Reported measurements

[measured] RbCl (Fm-3m, NaCl type): static permittivity = 5.2
[measured] KNO3 (along a, 298 K): static permittivity = 7
[measured] BaTiO3 (film, at 1 GHz, doped with 1 mol% W, epitaxial on LaAlO3): static permittivity = 406
[measured] InSb (at high frequency): static permittivity = 17.7
[measured] KTiOAsO4: static permittivity = 18
[measured] Ba2NaNb5O15 (orthorhombic, along c): static permittivity = 42
[measured] Ba0.917Ca0.083TiO3 (ceramic, tetragonal perovskite, poled, free (constant stress), along perpendicular to poling axis): static permittivity = 1300
[measured] K0.474Na0.474Li0.052Nb0.948Sb0.052O3 (ceramic, at 1 kHz, sintered ceramic): static permittivity = 1380
[measured] Ba3MgNb2O9 (ceramic, perovskite, microwave, about 10 GHz): static permittivity = 32
[measured] Al2O3 (sapphire, one of two anisotropic values): static permittivity = 9.4
[measured] TlNO3: static permittivity = 16.5
[measured] Ba4(Nd0.85Bi0.15)9.3333Ti18O54 (ceramic, microwave frequency): static permittivity = 99.1